compound & method & diffusion prefactor D0 [cm²/s] \\
\hline
Sn (for Sb, in the basal plane, 463 to 499 K) & experiment & 73 \\
Cu0.96Al0.04 (for Al) & experiment & 0.045 \\
W (for W, 2973 to 3503 K) & experiment & 43 \\
Fe3Al (A2/B2, approximate composition, for Co) & experiment & 540 \\